Experimental results

| composition | hole mobility [cm²/(V s)], measured |
|---|---|
| GaN (film, Mg-doped p-type, annealed at 850 C, Hall, 298 K) | 6.4 |
| S (orthorhombic, drift, 298 K) | 5 |
| GaAs (F-43m, zincblende, highest value obtained, drift, 300 K) | 320 |
| PbS (drift, 300 K) | 700 |
| PbSe (fcc, 300 K) | 930 |
| BiCuSeO (1e+18 carriers per cm³, undoped) | 22 |
| CdSe (300 K) | 75 |
| SiC | 60 |
| Si (film, 1e+16 carriers per cm³, p-type polycrystalline film, In/Ti prelayer, grains 20 um or more, Hall, 300 K) | 100 |
| GaS | 80 |
| Cu2O (film, 1e+15 carriers per cm³, polycrystalline film on quartz, annealed at 900 °C, Hall, 298 K) | 50 |
| C (Fd-3m, film, diamond, highest value, boron-doped homoepitaxial single-crystal CVD film, hole density below 1e15 cm-3, Hall, 298 K) | 1800 |